Reported measurements

Q: What formation enthalpy has been measured for UO2(OH)2(H2O) (schoepite, 298.15 K)?
A: -1830 kJ/mol.

Q: What formation enthalpy has been measured for LaNi5 (298 K)?
A: -159 kJ/mol.